Measured properties

[measured] Ni (Curie-Weiss fit above 680 K): Curie-Weiss temperature = 650 K
[measured] UBi2 (P4/nmm, Cu2Sb type): Curie-Weiss temperature = -54 K
[measured] Sr2MnWO6 (P21/c, double perovskite): Curie-Weiss temperature = -71 K
[measured] CdCr2Se4: Curie-Weiss temperature = 204 K
[measured] NiF2: Curie-Weiss temperature = -100 K
[measured] Nd (α, fit 31-145 K): Curie-Weiss temperature = 1 K
[measured] MnS2 (Pa-3): Curie-Weiss temperature = -592 K
[measured] Fe (Fm-3m, gamma, fcc, extrapolated from inverse susceptibility of high-temperature gamma phase): Curie-Weiss temperature = -2800 K
[measured] (Pd0.75Ag0.25)0.99Fe0.01: Curie-Weiss temperature = 7.5 K
[measured] Er (in the basal plane): Curie-Weiss temperature = 32 K
[measured] UGa2 (P6/mmm, AlB2 type): Curie-Weiss temperature = 127 K
[measured] Ho (P63/mmc, hcp, along c): Curie-Weiss temperature = 73 K